{"formula": "ZnS (at 400 nm, cubic -43m, r41)", "source": "experimental", "Pockels coefficient [pm/V]": 1.1}
{"formula": "KH2PO4 (r63, clamped, sign not determined)", "source": "experimental", "Pockels coefficient [pm/V]": 8.15}
{"formula": "AgGaS2 (I-42d, at 632.8 nm, chalcopyrite, r41, unclamped)", "source": "experimental", "Pockels coefficient [pm/V]": 4}
{"formula": "ZnS (cubic (-43m), r41, low frequency)", "source": "experimental", "Pockels coefficient [pm/V]": 2.1}